## Hf (polycrystal, 97% Hf)
Experimental results
linear thermal expansion coefficient: 6 10⁻⁶/K

## Mg (along c, 293 to 373 K)
Experimental results
linear thermal expansion coefficient: 27.5 10⁻⁶/K

## Al2O3 (along c, 600 K)
Experimental results
linear thermal expansion coefficient: 7.38 10⁻⁶/K

## KCl (Fm-3m, sylvite, 273 K)
Experimental results
linear thermal expansion coefficient: 35.97 10⁻⁶/K

## HfB2 (mean coefficient)
Experimental results
linear thermal expansion coefficient: 5 10⁻⁶/K

## Yb (4 K)
Experimental results
linear thermal expansion coefficient: 0.1 10⁻⁶/K

## TiC (Fm-3m, B1 (NaCl))
Experimental results
linear thermal expansion coefficient: 7.95 10⁻⁶/K

## TiC (mean from room temperature to an upper limit between 540 and 980 C)
Experimental results
linear thermal expansion coefficient: 7 10⁻⁶/K

## Ba8Ga16Ge30 (clathrate type I, 155 to 295 K)
Experimental results
linear thermal expansion coefficient: 12.61 10⁻⁶/K

## NaCl (85 K)
Experimental results
linear thermal expansion coefficient: 21.8 10⁻⁶/K

## Te (polycrystal, approximate)
Experimental results
linear thermal expansion coefficient: 16.5 10⁻⁶/K

## Al2O3 (R-3c, α, 298 to 1273 K)
Experimental results
linear thermal expansion coefficient: 8.3 10⁻⁶/K

## CrO2 (in the basal plane, 298 to 563 K)
Experimental results
linear thermal expansion coefficient: 16.2 10⁻⁶/K

## K (table's 0-100 C range extends above melting point)
Experimental results
linear thermal expansion coefficient: 84 10⁻⁶/K

## UO2 (face-centered cubic, 673 to 1673 K)
Experimental results
linear thermal expansion coefficient: 10.1 10⁻⁶/K

## Ba2Ti9O20 (ceramic)
Experimental results
linear thermal expansion coefficient: 9 10⁻⁶/K

## Al (listed at 300 °C, possibly mean from 0 °C, 573 K)
Experimental results
linear thermal expansion coefficient: 25.6 10⁻⁶/K

## Cr2O3
Experimental results
linear thermal expansion coefficient: 7.8 10⁻⁶/K

## Cu (nominal average)
Experimental results
linear thermal expansion coefficient: 16.5 10⁻⁶/K

## AgBr (cubic)
Experimental results
linear thermal expansion coefficient: 33.8 10⁻⁶/K

## Cu (473 K)
Experimental results
linear thermal expansion coefficient: 16.9 10⁻⁶/K

## SiC (1253 K)
Experimental results
linear thermal expansion coefficient: 4.3 10⁻⁶/K

## SrF2 (200 K)
Experimental results
linear thermal expansion coefficient: 15.7 10⁻⁶/K

## PuO2 (673 K)
Experimental results
linear thermal expansion coefficient: 10.2 10⁻⁶/K